Measured properties

Al2O3 (ceramic, 99.6% Al2O3 substrate) | experimental | Poisson's ratio 0.2
Cu (isotropic aggregate, 293 K) | experimental | Poisson's ratio 0.343
Ta | experimental | Poisson's ratio 0.342
LiYF4 (tetragonal) | experimental | Poisson's ratio 0.33
Si3N4 (ceramic, commercial grade SN-220, porosity below 0.1%) | experimental | Poisson's ratio 0.28
Al (commercially pure) | experimental | Poisson's ratio 0.33
Ag (approximate) | experimental | Poisson's ratio 0.37
Pt0.899Ir0.101 (673 K) | experimental | Poisson's ratio 0.382